Measured properties

Experiment gives C (graphene, for C-C) a bond length of 1.42 Å.

Experiments find that KBr (for K-Br, 298 K) has a bond length of 3.298 Å.

Experiments find that CaAl2(Al2Si2)O10(OH)2 (Cc, margarite-2M1, mean over tetrahedral site T(1), about Si0.15Al0.85, for Al-O) has a bond length of 1.747 Å.

Experiments find that Tl0.95Ba2Nd0.5Ca0.5Cu2O6.86 (mixed Ca/Nd site, for Ca/Nd-O) has a bond length of 2.474 Å.

Experiments find that Li2SiO3 (Cmc21, average, for Li-O) has a bond length of 2 Å.

Experiments find that K2Si4O9 (wadeite-type, octahedral Si(2)-O(1), for Si-O) has a bond length of 1.79 Å.

Experiment gives La1.2Sr1.8Mn2O7 (apical Mn-O(1), shared between layers, for Mn-O, 298 K) a bond length of 1.942 Å.

Experiments find that PtBi2 (r, pararammelsbergite type, for Bi-Bi, 298 K) has a bond length of 3.018 Å.

Experiments find that CaCl2 (6-coordinated, for Ca-Cl) has a bond length of 2.74 Å.

Experiments find that Cu0.805Zn0.195 (Fm-3m, fcc, average over the disordered alloy) has a bond length of 2.589 Å.

Experiment gives Y3Ni2 (P41212, shortest Ni-Ni distance, for Ni-Ni) a bond length of 2.52 Å.

Experiment gives MgF2 (P42/mnm, rutile, for Mg-F) a bond length of 1.98 Å.

Experiments find that Gd3NiSi2 (Pnma, for Ni-Si) has a bond length of 2.45 Å.

Experiments find that Nb3Se5Cl7 (P21/m, monoclinic, for Nb-Nb) has a bond length of 2.94 Å.

Experiments find that Ge (Fd-3m, diamond structure, normal conditions, from measured lattice constant, for Ge-Ge) has a bond length of 2.45 Å.

Experiment gives Mg2As2O7 (C2/m, thortveitite type, shortest Mg-O, sixfold Mg, for Mg-O) a bond length of 2.046 Å.